Measured properties

Ga2O3 (C2/m, (-201) face, β, graphitic carbon contact, after annealing at 595 K in N2, with C) by measurement -> Schottky barrier for electrons 1.5 eV
GaP (n-type, chemically etched surface, with Ni, 300 K) by measurement -> Schottky barrier for electrons 1.3 eV
Al0.27Ga0.73N (film, Ni/Au contact annealed at 350 C, on AlGaN/GaN heterostructure, with Ni, 298 to 398 K) by measurement -> Schottky barrier for electrons 0.75 eV
Ge (n-type, with Cu) by measurement -> Schottky barrier for electrons 0.5 eV